As measured, Sm (hexagonal sites; cubic sites order at 14 K) is found to have a Néel temperature of 106 K.
As measured, ErMo6S8 is found to have a Néel temperature of 0.2 K.
As measured, K2NiF4 is found to have a Néel temperature of 97.2 K.
As measured, Ho0.84Th0.16 (P63/mmc, hcp, onset of helical order) is found to have a Néel temperature of 72 K.
CePt4Ge9Sb3 (Im-3, skutterudite) was studied experimentally, and its Néel temperature equals 1.46 K.
As measured, Rb2FeCl5(H2O) (Pnma) is found to have a Néel temperature of 10 K.
As measured, Fe0.75Ti0.25OF (P42/mnm, rutile, approximate) is found to have a Néel temperature of 100 K.
As measured, PtMn (fct) is found to have a Néel temperature of 975 K.